ZnFe2O4 (298 K) was studied experimentally, and its linear thermal expansion coefficient equals 8.3 10⁻⁶/K. SiO2 (polycrystal, quartz) was studied experimentally, and its linear thermal expansion coefficient equals 12 10⁻⁶/K. Al2O3 (substrate, approximate) was studied experimentally, and its linear thermal expansion coefficient equals 8.7 10⁻⁶/K. C (P63/mmc, graphite, in the basal plane, 200 K) was studied experimentally, and its linear thermal expansion coefficient equals -0.8 10⁻⁶/K. As measured, Cs2CuCl2Br2 (powder, along c, 275 K) is found to have a linear thermal expansion coefficient of 40.7 10⁻⁶/K. AlN (film, film on substrate, rough linear approximation, along c, 298 to 1373 K) was studied experimentally, and its linear thermal expansion coefficient equals 3.5 10⁻⁶/K. As measured, Th0.6Gd0.4O1.8 (293 to 1473 K) is found to have a linear thermal expansion coefficient of 8.68 10⁻⁶/K. As measured, KMg2Al5Si4O18 (cordierite, mean over directions, crystallized from glass, 295 to 1073 K) is found to have a linear thermal expansion coefficient of 2.06 10⁻⁶/K. NiO (Fm-3m, NaCl-type, 433 to 1573 K) was studied experimentally, and its linear thermal expansion coefficient equals 13.9 10⁻⁶/K. Pu (average over crystal axes, 300 K) was studied experimentally, and its linear thermal expansion coefficient equals 48.7 10⁻⁶/K. As measured, Si3N4 (P63/m, β, 273 to 1273 K) is found to have a linear thermal expansion coefficient of 3.39 10⁻⁶/K. As measured, In (in the basal plane, 200 K) is found to have a linear thermal expansion coefficient of 37.9 10⁻⁶/K. As measured, Cu0.706Zn0.294 (293 K) is found to have a linear thermal expansion coefficient of 17.5 10⁻⁶/K. As measured, Si (343 to 643 K) is found to have a linear thermal expansion coefficient of 3.2 10⁻⁶/K. Sn (white, along c, 200 K) was studied experimentally, and its linear thermal expansion coefficient equals 29.4 10⁻⁶/K. WSi2 (693 to 1343 K) was studied experimentally, and its linear thermal expansion coefficient equals 7.9 10⁻⁶/K.